Experimental results

## Te(S2O7)2 (Cc, axial, for Te-O)
Lab-measured results
bond length: 2.1 Å

## SbOF (L, Sb(III)-F distance, for Sb-F)
Lab-measured results
bond length: 2 Å

## KMg3AlSi3O10(OH)2 (phlogopite, mean of six, M1 site, for Mg-O)
Lab-measured results
bond length: 2.1 Å

## KCr(SO4)2(H2O)12 (6-coordinated K, for K-O)
Lab-measured results
bond length: 3 Å